{"formula": "CdS (P63mc, wurtzite, approximate value)", "source": "lab-measured", "electron mobility [cm²/(V s)]": 400}
{"formula": "ZnO (film, wurtzite, Al-doped (AZO), polycrystalline, sputtered at 200 C, Hall)", "source": "lab-measured", "electron mobility [cm²/(V s)]": 38.5}
{"formula": "PbS (Fm-3m, rock salt)", "source": "lab-measured", "electron mobility [cm²/(V s)]": 650}
{"formula": "Mn0.54Ti0.41O (Fm-3m, ceramic, NaCl type, Hall, 298 K)", "source": "lab-measured", "electron mobility [cm²/(V s)]": 0.89}